According to lab measurements, CsPbBr3 (film, orthorhombic, 3d5/2, for Cs) has a core-level binding energy of 723.66 eV.
In the laboratory, Co(NH3)6Cl3 (2p3/2, for Co) shows a core-level binding energy of 781.7 eV.
In the laboratory, W (4f7/2, bulk peak, approximate, for W) shows a core-level binding energy of 31.5 eV.
In the laboratory, AgO (Ag 3d5/2, for Ag) shows a core-level binding energy of 367.4 eV.
In the laboratory, Ni2SiO4 (O 1s, non-bridging oxygen, orthosilicate composition, for O) shows a core-level binding energy of 530.7 eV.
According to lab measurements, In (4s, for In) has a core-level binding energy of 122.8 eV.
In the laboratory, ZnSe (film, Se 3d, for Se) shows a core-level binding energy of 54.2 eV.
According to lab measurements, Si (2p3/2, for Si) has a core-level binding energy of 99 eV.
According to lab measurements, Er (5s, exchange-split, for Er) has a core-level binding energy of 50.6 eV.
In the laboratory, Li2O (Li 1s, for Li) shows a core-level binding energy of 54 eV.
According to lab measurements, ZnO (P63mc, wurtzite, O 1s, lattice oxygen, nanowires 135-200 nm thick, C 1s at 284.6 eV, for O) has a core-level binding energy of 530.3 eV.
According to lab measurements, RbF (3p1/2, for Rb) has a core-level binding energy of 246 eV.
According to lab measurements, Zr (Zr 3d5/2, for Zr) has a core-level binding energy of 178.5 eV.
According to lab measurements, NaNbO3 (powder, orthorhombic perovskite, Na 1s, referenced to C 1s at 284.8 eV, for Na) has a core-level binding energy of 1072.2 eV.
In the laboratory, PbWO4 (4f7/2, for Pb) shows a core-level binding energy of 138.7 eV.
According to lab measurements, TiO2 (surface oxide on worn TiB2, for O) has a core-level binding energy of 530.4 eV.